- MgAl2O4 (750 K): Grüneisen parameter (experimental) 1.27
- KI (from measured expansion and compressibility, Cv taken as 3R): Grüneisen parameter (experimental) 1.61
- Lu (P63/mmc, hcp): Grüneisen parameter (experimental) 1.15
- BaF2 (Fm-3m, fluorite, 298 K): Grüneisen parameter (experimental) 1.797
- As2S3 (amorphous, 293 K): Grüneisen parameter (experimental) 0.55
- KBr (Fm-3m, NaCl structure, thermodynamic): Grüneisen parameter (experimental) 1.46
- Pd (from measured expansion, compressibility, heat capacity, 298 K): Grüneisen parameter (experimental) 2.23
- MnF2 (P42/mnm, rutile, using Hill average bulk modulus, 300 K): Grüneisen parameter (experimental) 0.623
- Sb (rhombohedral, 293 K): Grüneisen parameter (experimental) 0.95
- BeO (298 K): Grüneisen parameter (experimental) 1.54
- Rb (293 K): Grüneisen parameter (experimental) 1.48
- RbCdF3: Grüneisen parameter (experimental) 1.06